Laboratory data

Task: give the experimental result for PbFe0.5Nb0.5O3.
Answer: ferroelectric Curie temperature 393 K

Task: give the experimental result for KTa0.65Nb0.35O3.
Answer: ferroelectric Curie temperature 280 K

Task: give the experimental result for Pb(Sc0.5Ta0.5)O3 (rhombohedral perovskite, relaxor).
Answer: ferroelectric Curie temperature 299 K

Q: What ferroelectric Curie temperature has been measured for K3Fe5F15 (Pba2)?
A: 490 K.

Q: What ferroelectric Curie temperature has been measured for BiFeO3 (R3c, rhombohedral perovskite)?
A: 1100 K.

Q: What ferroelectric Curie temperature has been measured for BaTiO3?
A: 393.15 K.

Task: give the experimental result for K2SeO4 (incommensurate to commensurate lock-in transition, improper ferroelectric).
Answer: ferroelectric Curie temperature 93 K

Q: What ferroelectric Curie temperature has been measured for BaTiO3 (perovskite, approximate, upper limit of tetragonal phase)?
A: 390 K.

Task: give the experimental result for NaNO2 (incommensurate to ferroelectric Im2m transition).
Answer: ferroelectric Curie temperature 436.3 K

Task: give the experimental result for BaTiO3 (perovskite, tetragonal to cubic, approximate).
Answer: ferroelectric Curie temperature 400 K

Task: give the experimental result for Ba5HoTi3V7O30 (ceramic, at 1 kHz).
Answer: ferroelectric Curie temperature 513 K

Q: What ferroelectric Curie temperature has been measured for TbMnO3 (Pnma)?
A: 27 K.

Q: What ferroelectric Curie temperature has been measured for PbFe0.5Ta0.5O3 (perovskite)?
A: 233 K.

Task: give the experimental result for CuO (spin-spiral-induced ferroelectricity).
Answer: ferroelectric Curie temperature 230 K

Q: What ferroelectric Curie temperature has been measured for Ba0.5Sr0.5Nb2O6 (doped with 1% La2O3)?
A: 335 K.

Task: give the experimental result for Ba6Ti2Nb8O30.
Answer: ferroelectric Curie temperature 521 K

Q: What ferroelectric Curie temperature has been measured for NaNO2 (incommensurate to ferroelectric transition)?
A: 437 K.

Task: give the experimental result for Ba0.9Ca0.1Ti2O5 (polycrystal).
Answer: ferroelectric Curie temperature 685 K

Task: give the experimental result for PbNb2O6 (tungsten bronze).
Answer: ferroelectric Curie temperature 833 K

Q: What ferroelectric Curie temperature has been measured for LiTaO3?
A: 933 K.

Task: give the experimental result for Pb3NiNb2O9 (perovskite).
Answer: ferroelectric Curie temperature 153 K

Task: give the experimental result for KH2PO4.
Answer: ferroelectric Curie temperature 122 K

Q: What ferroelectric Curie temperature has been measured for BaTi0.99(Li0.6667Nb0.6667)0.01O3 (ceramic, perovskite, cubic-tetragonal transition, permittivity maximum)?
A: 397 K.

Q: What ferroelectric Curie temperature has been measured for SrBi2Ta2O9 (bismuth layer structure)?
A: 583 K.